## Mn (film, initial heat, low coverage, evaporated film, for CO2)
Measured results
heat of adsorption: 63 kcal/mol